Experimental results

In the laboratory, Pb5SeO7 (congruent) shows a melting point of 780 °C.
According to lab measurements, Cr2O3 (corundum) has a melting point of 2400 °C.
According to lab measurements, Be (approximate) has a melting point of 1285 °C.
According to lab measurements, SiO has a melting point of 1750 °C.
In the laboratory, (K2S)3K2SO4 shows a melting point of 759 °C.
In the laboratory, HBO2 (III) shows a melting point of 176 °C.
According to lab measurements, LiClO4 has a melting point of 236.7 °C.
In the laboratory, Ge (rounded to nearest 10 C) shows a melting point of 940 °C.
In the laboratory, UAl4 (incongruent, peritectic decomposition to UAl3 and Al-rich melt) shows a melting point of 750 °C.
In the laboratory, Ag (native silver, cubic) shows a melting point of 961 °C.
In the laboratory, Al shows a melting point of 659 °C.
In the laboratory, TiO2 (P42/mnm, rutile) shows a melting point of 1858 °C.
In the laboratory, AlB12 (β, orthorhombic) shows a melting point of 2212 °C.
In the laboratory, N2 (solid) shows a melting point of -210.5 °C.
According to lab measurements, Al6Si2O13 (mullite, incongruent, onset of gradual melting) has a melting point of 1890 °C.
In the laboratory, RbClO4 shows a melting point of 597 °C.
According to lab measurements, Fe (δ, bcc) has a melting point of 1538 °C.
According to lab measurements, GaP (F-43m, sphalerite, under 35 atm vapor pressure) has a melting point of 1467 °C.
According to lab measurements, Ba (Im-3m, bcc) has a melting point of 726.2 °C.
According to lab measurements, Cr7C3 (trigonal) has a melting point of 1782 °C.
According to lab measurements, FeSb2 (incongruent) has a melting point of 728 °C.
According to lab measurements, Si4Cl10 has a melting point of 93.6 °C.
According to lab measurements, CdMoTeO6 (tetragonal, congruent, approximate) has a melting point of 766 °C.
According to lab measurements, Na2V12O31 has a melting point of 652 °C.